composition & method & defect level above the valence band [eV] \\
\hline
Si (iron-related level other than FeB pair, approximate, for Fe) & experiment & 0.4 \\